Measured properties

Measurements on S (β) yield a heat of fusion of 1.7 kJ/mol.
Measurements on Ar (solid) yield a heat of fusion of 1.1 kJ/mol.
By experiment, one obtains for Li2CO3 a heat of fusion of 41 kJ/mol.
Measurements on H2S (I) yield a heat of fusion of 2.4 kJ/mol.
By experiment, one obtains for KBF4 a heat of fusion of 18 kJ/mol.
Measurements on CaTiSiO5 yield a heat of fusion of 124 kJ/mol.
Measurements on SrF2 yield a heat of fusion of 30 kJ/mol.
Measurements on Pu yield a heat of fusion of 2.8 kJ/mol.
By experiment, one obtains for Sn a heat of fusion of 7 kJ/mol.
By experiment, one obtains for Ag a heat of fusion of 11 kJ/mol.
By experiment, one obtains for ZrCl4 a heat of fusion of 29 kJ/mol.
By experiment, one obtains for Bi2O3 (cubic) a heat of fusion of 17 kJ/mol.